Experimental results

By experiment, one obtains for Zr (Im-3m, polycrystal, β, for C, 1373 to 1873 K) a diffusion prefactor D0 of 0.0357 cm²/s.